- LiTi2O4 (Fd-3m, spinel, approximate value): superconducting temperature (experimental) 11 K
- Sn (bulk): superconducting temperature (experimental) 3.73 K
- Ho1.2Mo6Se8 (R-3, Chevrel): superconducting temperature (experimental) 6.1 K
- GdSr2RuCu2O8 (Gd-1212, approximate): superconducting temperature (experimental) 46 K
- TlBa2Ca3Cu4O10.5 (Tl1234, onset): superconducting temperature (experimental) 122 K
- Nb3Ge (Pm-3n, film, A-15, sputtered at room temperature, annealed at 750 C, about 25% Ge): superconducting temperature (experimental) 15.6 K
- Bi2Sr2CaCu2O8 (Bi2212, optimally doped, oxygen content 8+delta): superconducting temperature (experimental) 93 K
- La1.59Na0.41CuO4 (resistive onset): superconducting temperature (experimental) 25 K